Values from experiment

Experiments find that CsHF2 has a melting point of 170 °C. Experiments find that PuBe13 has a melting point of 1700 °C. Experiments find that Mo (fiber) has a melting point of 2590 °C. Experiments find that KN(NO2)2 has a melting point of 128 °C. Experiment gives AuPb3 (I-42m, α-V3S type, incongruent (peritectic)) a melting point of 222 °C. Experiments find that EuB6 (cubic, approximate) has a melting point of 2600 °C. Experiment gives Fe2SiO4 (fayalite, incongruent) a melting point of 1200 °C. Experiments find that Rb7Th6F31 has a melting point of 835 °C. Experiments find that GaSb (cubic) has a melting point of 703 °C. Experiments find that Pb3(AsO4)2 (slight decomposition from 1000 C) has a melting point of 1040 °C. Experiments find that Si (Fd-3m, diamond) has a melting point of 1410 °C. Experiment gives NaTaCl6 a melting point of 470 °C.